Laboratory data

Experiment gives KSrBP2O8 (tetragonal) a unit cell of a = 7.11 Å, c = 13.88 Å.
Experiment gives Ag3Ga (P-3, γ, D0_b) a unit cell of a = 7.8 Å, c = 2.88 Å.
Experiment gives NiAl (Pm-3m, CsCl type, phase in Cr-NiAl eutectic) a unit cell of a = 2.89 Å.
Experiments find that NaAl(PO4)F (lacroixite) has a unit cell of a = 6.41 Å, b = 8.21 Å, c = 6.88 Å.
Experiments find that Nd2O3 (Ia-3, D5_3 (bixbyite type)) has a unit cell of a = 11.05 Å.
Experiments find that Ba3Tm4O9 has a unit cell of a = 6.06 Å, c = 24.97 Å.
Experiment gives Sr10(AsO4)6F2 (apatite) a unit cell of a = 9.99 Å, c = 7.4 Å.
Experiments find that CaBa(CO3)2 (barytocalcite) has a unit cell of a = 8.17 Å, b = 5.23 Å, c = 6.59 Å.
Experiments find that RbN3 (I4/mcm) has a unit cell of a = 6.31 Å, c = 7.52 Å.
Experiment gives Cu2Pb2(SeO4)(SeO3)(OH)4 (schmiederite) a unit cell of c = 9.35 Å.
Experiment gives CaC2 (CaC2-II, triclinic) a unit cell of a = 8.42 Å, b = 11.84 Å, c = 3.94 Å.
Experiment gives CuSO4(H2O)5 (chalcanthite) a unit cell of a = 7.16 Å, b = 10.71 Å, c = 5.96 Å.
Experiment gives Ca2La2CuTi3O12 (B-site ordered perovskite) a unit cell of a = 3.87 Å, c = 15.69 Å.
Experiments find that BaAl2(PO4)2(OH)2 (jagowerite) has a unit cell of a = 6.05 Å, b = 6.96 Å, c = 4.97 Å.
Experiments find that NaNbO3 (orthorhombic perovskite) has a unit cell of a = 5.51 Å, b = 5.58 Å, c = 3.88 Å.
Experiments find that Ca5Si6O16(OH)2(H2O)4 (tobermorite 11 A, orthorhombic) has a unit cell of a = 11.27 Å, b = 7.35 Å, c = 22.74 Å.
Experiment gives MgSiO3 (enstatite (orthorhombic)) a unit cell of a = 18.22 Å, b = 8.81 Å, c = 5.2 Å.
Experiment gives (NH4Cl)0.710(MnCl2(H2O)2)0.290 (tetragonal) a unit cell of a = 7.56 Å, c = 8.21 Å.
Experiment gives Hf0.969Zr0.031 (high-temperature phase, not the room-temperature hexagonal form, 2393 K) a unit cell of a = 3.62 Å.
Experiment gives Ba8Sb6S17 a unit cell of a = 11.41 Å, b = 13.73 Å, c = 22.53 Å.
Experiments find that Be2Cr (hP12) has a unit cell of a = 4.25 Å.
Experiment gives NiH (β, fcc) a unit cell of a = 3.73 Å.
Experiment gives UGeSe (tetragonal) a unit cell of a = 3.93 Å.
Experiment gives Ca48Mg16Al3(BO3)15(CO3)18(SiO4)12Cl2(OH)6(H2O)3 (harkerite) a unit cell of a = 29.53 Å.
Experiment gives Al7Cu2Fe (P4/mnc, tetragonal, β(FeCu)) a unit cell of a = 6.34 Å, c = 14.88 Å.
Experiment gives Nd2O3 (Ia-3, D5_3 (bixbyite type)) a unit cell of a = 11.07 Å.
Experiments find that HoO(OH) (monoclinic YO(OH) type) has a unit cell of a = 5.96 Å, b = 3.64 Å, c = 4.31 Å.
Experiments find that TaSe2 (3R) has a unit cell of c = 19.1 Å.
Experiments find that ErSi2 (hexagonal, AlB2 type, Si-deficient, also given as ErSi1.7) has a unit cell of a = 3.8 Å, c = 4.09 Å.
Experiments find that BaCN2 (orthorhombic, Cc2a or Cmca, lower-temperature form) has a unit cell of a = 11.86 Å, b = 20.54 Å, c = 7.45 Å.
Experiments find that Bi2Se3 has a unit cell of a = 4.14 Å, c = 28.64 Å.
Experiments find that Pd3P0.80 (cementite type (D0_11), random phosphorus vacancies) has a unit cell of a = 5.7 Å, b = 7.54 Å, c = 5.12 Å.